Experimental results

According to lab measurements, Li2SiO3 (298 K) has a formation enthalpy of -1648.5 kJ/mol. According to lab measurements, CdO has a formation enthalpy of -256.9 kJ/mol.